Reported measurements

- Ni (bulk, 300 K): thermal conductivity (lab-measured) 90.7 W/(m K)
- Ta (300 K): thermal conductivity (lab-measured) 58 W/(m K)
- Sb2Te3 (In doped, along c, 298 K): thermal conductivity (lab-measured) 2.4 W/(m K)
- NbB2 (293 K): thermal conductivity (lab-measured) 16.75 W/(m K)
- K2Bi8Se13 (β, approximate value, n-type, degenerate, 298 K): thermal conductivity (lab-measured) 1.3 W/(m K)
- Co (173 K): thermal conductivity (lab-measured) 130 W/(m K)
- As (grey, 298 K): thermal conductivity (lab-measured) 50 W/(m K)
- Cr1.3Mo6S8 (Chevrel phase, total, 970 K): thermal conductivity (lab-measured) 3 W/(m K)
- Bi2Te3 (p-type, 298 K): thermal conductivity (lab-measured) 0.963 W/(m K)
- Cs (bcc, 298 K): thermal conductivity (lab-measured) 36 W/(m K)
- Al2O3 (sapphire, before irradiation): thermal conductivity (lab-measured) 25.1 W/(m K)
- AgInTe2 (I-42d, polycrystal, chalcopyrite, total thermal conductivity): thermal conductivity (lab-measured) 0.8 W/(m K)
- Al (polycrystal, 99.0% purity, annealed, 298 K): thermal conductivity (lab-measured) 222 W/(m K)
- Al2O3 (ceramic, 99% alumina, 573 K): thermal conductivity (lab-measured) 15.9 W/(m K)
- LiNbO3 (R3c, near-stoichiometric composition, 298 K): thermal conductivity (lab-measured) 5.97 W/(m K)
- In (superconducting state; typical value, depends on purity and specimen size, 1 K): thermal conductivity (lab-measured) 23 W/(m K)